Reported measurements

Pb10(PO4)6F2 (P63/m, apatite) was studied experimentally, and its unit cell equals a = 9.75 Å.